Measured properties

Fe3O4 (bulk value) | experimental | saturation magnetisation 0.6 T
BaFe12O19 (P63/mmc, film, magnetoplumbite, approximate, PLD film on MgO/AlN/6H-SiC) | experimental | saturation magnetisation 0.42 T
Fe0.58Ge0.42 (amorphous, film, extrapolated to 0 K, 0 K) | experimental | saturation magnetisation 0.72 T
MnBi (hexagonal) | experimental | saturation magnetisation 0.78 T
MgFe2O4 (Fd-3m, spinel) | experimental | saturation magnetisation 0.25 T
EuFeO3 (weak ferromagnetism of canted antiferromagnet, along easy axis, along c, 298 K) | experimental | saturation magnetisation 0.0083 T
Fe (technical saturation induction, 99.9% Fe) | experimental | saturation magnetisation 2 T
Fe0.65Co0.35 (Im-3m, bcc (A2), 298 K) | experimental | saturation magnetisation 2.5 T
Ni (wrought bulk nickel) | experimental | saturation magnetisation 0.61 T
CrO2 (film, 137.5 nm CVD film on TiO2, along c, 6 K) | experimental | saturation magnetisation 0.82 T
Fe5Co70Si15B10 (amorphous) | experimental | saturation magnetisation 0.85 T
Ni0.45Fe0.55 (film, electroplated) | experimental | saturation magnetisation 1.6 T
Pr2Fe14B (4.2 K) | experimental | saturation magnetisation 1.8 T
Sm2Fe17N3 (R-3m, Th2Zn17 type, 298 K) | experimental | saturation magnetisation 1.5 T
Ni0.81Fe0.19 (film, electroplated) | experimental | saturation magnetisation 1 T
MgFe2O4 (spinel) | experimental | saturation magnetisation 0.12 T
Mg0.3Mn0.4Ni0.3Fe2O4 (ceramic, saturation induction Bs of sintered toroid) | experimental | saturation magnetisation 0.25 T
Mn2Ga (I4/mmm, D0_22, 298 K) | experimental | saturation magnetisation 0.59 T
Eu1.0Tm2.0Fe5O12 (film, garnet) | experimental | saturation magnetisation 0.14 T
Fe (annealed, 298 K) | experimental | saturation magnetisation 2.1 T
Fe0.942Si0.058 (3 mass% Si) | experimental | saturation magnetisation 2 T
Y2.4Eu0.6Ga1.2Fe3.8O12 (film, LPE film on (111) Gd3Ga5O12) | experimental | saturation magnetisation 0.014 T
Co (hexagonal, 298 K) | experimental | saturation magnetisation 1.8 T
Fe44Ni56 | experimental | saturation magnetisation 1.5 T
Ni0.4Zn0.6Mn0.02Fe1.9O4 | experimental | saturation magnetisation 0.39 T
MgFe2O4 (spinel, 0 K) | experimental | saturation magnetisation 0.18 T
FePt | experimental | saturation magnetisation 1.4 T
BaFe12O19 (P63/mmc, magnetoplumbite, 298 K) | experimental | saturation magnetisation 0.48 T
Y3Fe5O12 (extrapolated to 0 K, 0 K) | experimental | saturation magnetisation 0.25 T
Co0.4Fe0.6 (bulk form, approximate value) | experimental | saturation magnetisation 2.4 T
FePt (298 K) | experimental | saturation magnetisation 1.4 T
DyFeO3 (orthoferrite, weak net moment) | experimental | saturation magnetisation 0.013 T